Measured properties

compound	density (measured) [g/cm³]
CdTiO3 (perovskite)	6.32
BN (F-43m, cubic, zinc blende)	3.49
MgH(PO4)(H2O)7 (C2/c, phosphorroesslerite, calculated from lattice constants)	1.717
HgTe (coloradoite, average value)	8.04